Laboratory data

composition	bond length (experimental) [Å]
RhP2 (P21/c, arsenopyrite type, for P-P, 298 K)	2.24
I2 (intramolecular distance in molecular crystal, for I-I)	2.7
(NbSe4)3I (P4/mnc, short Nb-Nb distance in chain, phase above 274 K, for Nb-Nb, along c)	3.06
MnCl2(H2O)4 (water H2O(2), second H, for O-H)	0.968
Ni2Mo6S8 (R-3, rhombohedral, shortest intracluster distance, within Mo3 triangle, for Mo-Mo)	2.691
SiO2 (amorphous, for Si-O)	1.61
KBr (for K-Br)	3.299
Nb3Br8 (R-3m, within Nb3 cluster, for Nb-Nb)	2.88
K2NaCrF6 (for Cr-F)	1.9
SiO2 (stishovite, for Si-O)	1.778
Gd2SiO5 (X1, monoclinic, shortest, Gd2 site (seven-coordinated), for Gd-O)	2.295
AuF3 (bridging Au-F, for Au-F)	2.04
NaCa2Al5Si5O20(H2O)6 (Pnna, thomsonite, mean over tetrahedron, Al2 site, for Al-O)	1.743
KCoF3 (Pm-3m, cubic perovskite, for K-F)	2.877
Fe (bcc, for Fe-Fe, 293 K)	2.481
HfTe5 (Cmcm, HfTe5 type, orthorhombic, Te(II)-Te(II) pair, for Te-Te)	2.76
Pa (for Pa-Pa, 298 K)	3.21
Cd2Re2O7 (Fd-3m, pyrochlore, shorter of two Cd-O distances, for Cd-O)	2.21
Cs3Re3Cl12 (Ama2, for Re-Re)	2.477
AgZnF3 (perovskite, for Zn-F)	1.99
Al2SiO5 (Pnma, sillimanite, mean, octahedral Al1 site, for Al-O)	1.912
RbI (for Rb-I)	3.655
Zn2Mo3O8 (average over MoO6 octahedron, for Mo-O)	2.017
TaO2 (rutile type, the four equal bonds of the octahedron, for Ta-O)	2.03